Task: give the experimental result for Al23CuFe4 (Cmc21, Al6Mn type, α(FeCu)).
Answer: density 3.45 g/cm³

Task: give the experimental result for W (673 K).
Answer: density 19.171 g/cm³